[measured] MnP4 (P-1, triclinic 6-layer (6L), 298 K): density = 4.07 g/cm³
[measured] Ga(OH)3 (Im-3): density = 3.84 g/cm³
[measured] Fe2(SO4)3(H2O)7 (P21/c, kornelite): density = 2.3 g/cm³
[measured] SiO2 (cristobalite, made from quartz glass, reheated to about 1450 C, 298 K): density = 2.328 g/cm³
[measured] NbC (given as specific gravity): density = 7.6 g/cm³
[measured] Sr2Bi2O5: density = 6.628 g/cm³
[measured] BaB6 (cubic): density = 4.35 g/cm³
[measured] KAl2(OH)2Si3AlO10 (C2/c, muscovite 2M1): density = 2.8 g/cm³
[measured] CaMg(CO3)2 (dolomite, approximate specific gravity): density = 2.9 g/cm³
[measured] Ag2CdSnS4 (orthorhombic): density = 4.9521 g/cm³
[measured] Tb4S3(Si2O7) (calculated from X-ray cell): density = 6.336 g/cm³
[measured] ReO3 (cubic, X-ray density, 293 K): density = 7.424 g/cm³
[measured] FeSiO3 (orthopyroxene, 298 K): density = 4 g/cm³
[measured] ZnPb(SCN)4 (orthorhombic): density = 2.97 g/cm³
[measured] VC (Fm-3m, NaCl type, X-ray density): density = 5.8 g/cm³
[measured] As: density = 5.67 g/cm³
[measured] Cu2O (Pn-3m, cuprite, specific gravity of mineral): density = 6.14 g/cm³
[measured] ZnSe (cubic, 300 K): density = 5.266 g/cm³
[measured] Tm2Si2O7 (powder, type C (monoclinic)): density = 5.91 g/cm³
[measured] Ni (polycrystal, 99.9% min, wrought): density = 8.89 g/cm³
[measured] Na0.3Ca0.7Al1.7Si2.3O8 (plagioclase, crystal at 1480 C, 1753 K): density = 2.63 g/cm³
[measured] TiN (Fm-3m, NaCl type): density = 5.43 g/cm³
[measured] Mn2TiO4 (Fd-3m, β, cubic spinel): density = 4.49 g/cm³
[measured] Na2Cu(CO3)2 (P21/c, powder, juangodoyite, calculated from X-ray cell): density = 2.984 g/cm³